Values from experiment

Experiment gives CaSiO3 (wollastonite, mean of principal indices) a refractive index of 1.63.

Experiments find that CsI (at 530 nm, Tl-doped scintillator) has a refractive index of 1.78.

Experiment gives MgO (polycrystal, at 3000 nm) a refractive index of 1.68.

Experiments find that Na2Al2Si3O10(H2O)2 (at 589 nm, natrolite, mean of principal indices) has a refractive index of 1.486.

Experiment gives Na2Ca(CO3)2 (at 589 nm, along c) a refractive index of 1.504.

Experiments find that ZrO2 (mid-visible, 500-550 nm, bulk) has a refractive index of 2.2.

Experiments find that Sb2S3 (Pnma, at 589 nm, D5_8 type, greatest principal value) has a refractive index of 5.12.

Experiment gives NaAlSi3O8 (at 589 nm, albite, least principal value) a refractive index of 1.526.

Experiments find that KF (at 589 nm) has a refractive index of 1.362.

Experiments find that S (at 589 nm, biaxial sulfur, greatest principal value) has a refractive index of 2.24.

Experiments find that MgAl2O4 (Fd-3m, at 589 nm, spinel, approximate value) has a refractive index of 1.72.

Experiments find that KNa2Al4B6O15Cl3(H2O)13 (at 589 nm, satimolite, greatest principal value) has a refractive index of 1.552.

Experiment gives NaAl(SiO3)2(H2O) (at 589 nm, analcime) a refractive index of 1.49.

Experiments find that Ca3Cr2Si3O12 (Ia-3d, at 589 nm, garnet (uvarovite)) has a refractive index of 1.85.

Experiments find that Al2SiO4F2 (at 486.1 nm, topaz, greatest principal value) has a refractive index of 1.6303.

Experiments find that GaSb has a refractive index of 3.7.

Experiment gives Al2O3 (R-3c, at 1530 nm, sapphire, in the basal plane, 298 K) a refractive index of 1.747.

Experiment gives GaSb (F-43m, at 1700 nm, zinc blende, close to bandgap wavelength) a refractive index of 4.

Experiments find that PbTe (at 8266 nm) has a refractive index of 5.76.

Experiments find that As2Se3 (amorphous, film, at 632.8 nm, 250 nm film) has a refractive index of 3.22.

Experiment gives NiSO4(H2O)7 (at 589 nm, orthorhombic, least principal value) a refractive index of 1.4669.

Experiment gives CsI (at 310 nm, at luminescence peak) a refractive index of 1.95.

Experiments find that GaAs (at 980 nm) has a refractive index of 3.52.

Experiment gives NaTbF4 (P-6, hexagonal, in the basal plane) a refractive index of 1.486.

Experiments find that Na2SiO3(H2O)6 (at 589 nm, α, greatest principal value) has a refractive index of 1.495.

Experiments find that CaCO3 (at 589 nm, aragonite, least principal value) has a refractive index of 1.53.

Experiment gives K2HfF6 (C2/c, at 589 nm, monoclinic, greatest principal value) a refractive index of 1.461.

Experiments find that MgF2 (at 1500 nm) has a refractive index of 1.371.

Experiment gives NaNO2 (at 435.8 nm, middle principal value) a refractive index of 1.4212.

Experiments find that Ca(NO3)2(H2O)4 (at 589 nm, nitrocalcite, least principal value) has a refractive index of 1.465.

Experiments find that La2(CO3)3(H2O)8 (at 589 nm, lanthanite, greatest principal value) has a refractive index of 1.613.

Experiment gives BeAl(SiO4)(OH) (at 589 nm, euclase, single value for anisotropic crystal) a refractive index of 1.66.